Values from experiment

compound & method & density [g/cm³] \\
\hline
Ge (intrinsic) & experiment & 5.3 \\
PbS (Fm-3m, galena) & experiment & 7.4 \\
MgAl2O4 (Fd-3m, spinel, approximate average for gem material, from specific gravity) & experiment & 3.6 \\
CsF (Fm-3m, halite type) & experiment & 4.7 \\
Al6Si2O13 (ceramic, mullite, theoretical density) & experiment & 3.1 \\
Mg3(PO4)2(H2O)8 (bobierrite, 288 K) & experiment & 2.2 \\
NH4Cl (salammoniac, 290 K) & experiment & 1.5 \\
Na3In2(PO4)3 (monoclinic, X-ray density) & experiment & 4 \\
Ce (293 K) & experiment & 6.7 \\
PbBr2 (orthorhombic) & experiment & 6.7 \\
Mg4Fe2(SiO4)3 (olivine (hyalosiderite), natural mineral, composition close to formula) & experiment & 3.6 \\
Tb2Ge2Se7 (hexagonal) & experiment & 5.7 \\